| compound | unit cell, experimental |
|---|---|
| MgSO4(H2O)7 (epsomite, 298 K) | a = 11.96 Å, b = 12.05 Å, c = 6.88 Å |
| Mn5C2 (monoclinic) | a = 11.66 Å, b = 4.57 Å, c = 5.09 Å |
| Pr6Al3.33S14 (Ce6Al3.33S14 type) | a = 9.94 Å, c = 6.07 Å |
| NiO (cubic) | a = 4.19 Å |
| TaN0.8 (P-6m2, hexagonal) | a = 2.93 Å, c = 2.88 Å |
| NH4I3 | a = 10.82 Å, b = 6.64 Å, c = 9.66 Å |
| SrFe12O19 (P63/mmc, M-type hexagonal) | a = 5.88 Å, c = 23.06 Å |
| ZrAl2 (P63/mmc, C14) | a = 5.27 Å, c = 8.76 Å |
| C (rhombohedral graphite) | a = 2.46 Å, c = 10.06 Å |
| CeGa2 (P6/mmm, C32) | a = 4.32 Å, c = 4.32 Å |
| BaHBr (P4/nmm, PbFCl type) | a = 4.56 Å, c = 7.43 Å |
| Fe0.5Cu0.5 (fcc, nanocrystalline metastable alloy) | a = 3.65 Å |
| B4C (R-3m) | a = 5.63 Å, c = 12.14 Å |
| TbN (Fm-3m, NaCl type) | a = 4.94 Å |
| Fe75Al20Co5 (Pm-3m, B2, quenched from 1000 C) | a = 2.89 Å |
| Co(OH)1.5Cl0.5 (P-3m1, CdI2 type (C6)) | a = 3.23 Å, c = 5.51 Å |
| Cd(ClO4)2(H2O)6 (H4_11 (Mg(ClO4)2(H2O)6 type), pseudo-hexagonal cell) | c = 5.3 Å |
| Cr5Ge3 (I4/mcm, tetragonal) | a = 9.41 Å, c = 4.78 Å |
| ThC2 (α, monoclinic) | a = 6.69 Å, b = 4.22 Å, c = 6.74 Å |
| LuCoO3 (298 K) | c = 7.29 Å |
| K6V3Mo10O40(H2O)13 (P-43m, α-Keggin-type) | a = 10.61 Å |
| Ag2HgSnS4 (orthorhombic) | c = 6.7 Å |
| Mn3B(PO4)(OH)6 (seamanite) | c = 6.69 Å |
| Sr2MnMoO6 (Fm-3m, (NH4)3FeF6 type) | a = 7.98 Å |